Reported measurements

[measured] Pb7O4(SeO4)2(TeO3) (triclinic, calculated from X-ray cell): density = 7.759 g/cm³
[measured] MoB (α, tetragonal, theoretical density): density = 8.77 g/cm³
[measured] Tl2S (specific gravity): density = 8 g/cm³
[measured] Ni(NH3)6I2 (cubic): density = 2.101 g/cm³
[measured] CuIn0.7Ga0.3Se2 (I-42d, chalcopyrite): density = 5.69 g/cm³
[measured] SiO2 (amorphous, film, CVD from TEOS at 700 °C): density = 2.2 g/cm³
[measured] Pd79.5Ni4Si16.5 (amorphous, 298 K): density = 10.5 g/cm³
[measured] Tl4GeS4 (monoclinic, X-ray density): density = 6.83 g/cm³
[measured] LiH2PO4 (Pna21): density = 2.03 g/cm³
[measured] GdSi2 (orthorhombic, distorted ThSi2 type): density = 6.4 g/cm³
[measured] Al2O3 (α, true density, hollow-sphere material, >99% Al2O3): density = 3.94 g/cm³
[measured] Cu (400 K): density = 8.892 g/cm³
[measured] Cs2SO4 (orthorhombic, 293 K): density = 4.243 g/cm³
[measured] MgCO3(H2O)3 (P21/c, nesquehonite): density = 1.852 g/cm³
[measured] H2O (ice, solid at melting point, 273 K): density = 0.917 g/cm³
[measured] NbSi2: density = 5.659 g/cm³
[measured] PSBr3 (cubic, 290 K): density = 2.85 g/cm³
[measured] CuTe: density = 7.1 g/cm³
[measured] KBF4 (Pnma, orthorhombic): density = 2.498 g/cm³
[measured] MgO (Fm-3m, ceramic, rock salt, theoretical density): density = 3.6 g/cm³
[measured] CuFe2(AsO4)2(OH)2(H2O)4 (P21/c, arthurite, calculated from X-ray cell): density = 3.376 g/cm³
[measured] Cs (bcc, 298 K): density = 1.879 g/cm³
[measured] C (R-3m, r-C (rhombohedral graphite)): density = 2.28 g/cm³
[measured] V (293 K): density = 6.119 g/cm³
[measured] MnSe (cubic): density = 5.35 g/cm³
[measured] ICl2AlCl4 (monoclinic, X-ray density): density = 2.64 g/cm³
[measured] Fe (δ bcc, 1663 K): density = 7.356 g/cm³
[measured] VC (given as specific gravity): density = 5.8 g/cm³
[measured] Ni (polycrystal, unmagnetized): density = 8.85 g/cm³
[measured] La2O3 (hexagonal): density = 6.565 g/cm³
[measured] CaZn(AsO4)(OH) (P212121, austinite, calculated from X-ray cell): density = 4.37 g/cm³
[measured] Ca3Fe2(SiO4)3 (andradite garnet, natural yellow gem, from specific gravity): density = 3.8 g/cm³